Table 4. Band gap of some solids
Material	$E_g$ (eV)
LaPtSi	0
CePt2Si2	0